Measured properties

compound	unit cell (measured)
Sr6BP5O20 (tetragonal)	a = 9.79 Å, c = 19.032 Å
Nb2C (P63/mmc, γ, W2C type, hexagonal)	a = 3.117 Å, c = 4.962 Å
(NH4)3K(H2P2O7)2 (triclinic cell)	a = 7.95 Å, b = 7.27 Å, c = 7.184 Å
PbGd2S4 (I-43d, cubic, Th3P4 type)	a = 8.522 Å
CrAs (polycrystal, orthorhombic)	a = 6.208 Å, b = 5.652 Å
Ag51Gd14 (P6/m, powder, Ag51Gd14 type)	a = 12.681 Å, c = 9.289 Å
NdAu1.5Ga2.5 (P4/nmm, CaBe2Ge2 type)	a = 4.303 Å, c = 10.705 Å
Ce (Fm-3m, fcc, 298 K)	a = 5.14 Å
Na3B3O4(OH)4 (293 K)	a = 12.827 Å, b = 7.728 Å, c = 6.969 Å
Os(NO)(NH3)4(NO3)Cl2(H2O)0.5	a = 12.403 Å, b = 6.72 Å, c = 25.773 Å
Ir2.5Sc (Fd-3m, C15)	a = 7.343 Å
PbMoO4 (I41/a, wulfenite)	a = 5.436 Å, c = 12.068 Å
CaTl3 (cubic)	a = 4.804 Å
Zn(S3N2O2)2(AsF6)2(SO2)2	a = 8.442 Å, b = 13.106 Å, c = 10.997 Å
Nd0.5Ca0.5Mn0.98Ga0.02O3 (powder, orthorhombic perovskite, 298 K)	a = 5.401 Å, b = 7.584 Å, c = 5.381 Å
Fe3N (hexagonal, hcp iron subcell)	a = 2.7 Å
Pr4Co3B6 (R-3m, 298 K)	a = 5.381 Å, c = 23 Å
Pb2Cu2(SO4)(SeO3)(OH)4 (munakataite)	a = 9.802 Å
SiC (10H1 (cccch stacking))	a = 3.079 Å, c = 25.083 Å
Nb3Rh0.05Au0.95 (Pm-3n, Cr3Si type)	a = 5.2 Å
Nb3Os (Pm-3n, A15)	a = 5.121 Å
FeAsS (monoclinic)	a = 9.51 Å, b = 5.65 Å, c = 6.42 Å
FeSe (P63/mmc, NiAs type)	a = 3.64 Å, c = 5.97 Å
K3InP3O9N (cubic)	a = 9.99 Å
RhNiAs (P4/nmm, tetragonal, Cu2Sb type)	a = 3.565 Å, c = 6.161 Å
SmPO4 (monoclinic)	a = 6.669 Å, b = 6.868 Å, c = 6.351 Å
LiEuH3 (perovskite)	a = 3.796 Å
Nd2CuO4 (I4/mmm, Nd2CuO4 type)	a = 3.939 Å
Mn1.82Al1.86Mg0.24Fe0.09Si0.98O5(OH)4 (P63, kellyite)	a = 5.438 Å, c = 14.04 Å
Mo2C (α, orthorhombic)	c = 5.204 Å
Co(NH3)5(N3)3 (Pnam setting)	a = 12.997 Å, b = 8.031 Å, c = 10.414 Å
CuAlP2Se6 (trigonal)	a = 6.279 Å, c = 19.971 Å